Measured properties

Q: What linear thermal expansion coefficient has been measured for Si3N4 (ceramic, commercial dense grade N600A)?
A: 3.3 10⁻⁶/K.

Task: give the experimental result for Al (polycrystal, 99.5% purity, sand cast, 293 to 373 K).
Answer: linear thermal expansion coefficient 24 10⁻⁶/K

Q: What linear thermal expansion coefficient has been measured for BeO (ceramic, 99.5% pure, 298 to 1273 K)?
A: 9 10⁻⁶/K.

Q: What linear thermal expansion coefficient has been measured for Cd (in the basal plane, 173 to 213 K)?
A: 16.4 10⁻⁶/K.